Laboratory data

FeTiO3 (R-3, ilmenite, given as relative density) | experimental | density 4.79 g/cm³